Researchers measured Si3N4 (β, derivative of quadratic fit to lattice parameters, along a, 293 K) and found that its linear thermal expansion coefficient is 0.795 10⁻⁶/K.
Researchers measured TiO2 (mean over a temperature range) and found that its linear thermal expansion coefficient is 8.5 10⁻⁶/K.
Researchers measured CaCO3 (R-3c, calcite, in the basal plane, 313 to 413 K) and found that its linear thermal expansion coefficient is -6 10⁻⁶/K.
When Mo (Im-3m, bcc) is measured, the linear thermal expansion coefficient is 5.5 10⁻⁶/K.
When Nb2SnC (211 MAX phase, along a) is measured, the linear thermal expansion coefficient is 6.6 10⁻⁶/K.
Researchers measured MgAl2O4 (ceramic, spinel, 293 to 1773 K) and found that its linear thermal expansion coefficient is 9 10⁻⁶/K.
When AgSbSe2 (295 to 675 K) is measured, the linear thermal expansion coefficient is 23 10⁻⁶/K.
When InN (P63mc, wurtzite, along c, 260 K) is measured, the linear thermal expansion coefficient is 2.85 10⁻⁶/K.
Researchers measured Na2.5Zr2Si1.5P1.5O12 (NaSICON, along c, 298 to 1263 K) and found that its linear thermal expansion coefficient is 16.01 10⁻⁶/K.
When PbS (Fm-3m, galena, 300 K) is measured, the linear thermal expansion coefficient is 19 10⁻⁶/K.
When LaSrAlO4 (I4/mmm, K2NiF4 type, from Al-O1 bond expansion, identical to a axis, along a, 298 to 1273 K) is measured, the linear thermal expansion coefficient is 9.43 10⁻⁶/K.
Researchers measured Sc (293 K) and found that its linear thermal expansion coefficient is 10.1 10⁻⁶/K.
When Tm2O3 (Ia-3, C-type rare earth, approximate common value for several sesquioxides, 933 to 1803 K) is measured, the linear thermal expansion coefficient is 9.4 10⁻⁶/K.
When Cr7C3 (298 K) is measured, the linear thermal expansion coefficient is 9.4 10⁻⁶/K.
When Al2O3 (α, lightly Cr-doped (ruby), along c, 293 to 373 K) is measured, the linear thermal expansion coefficient is 6.8 10⁻⁶/K.
Researchers measured Y (hexagonal) and found that its linear thermal expansion coefficient is 10.8 10⁻⁶/K.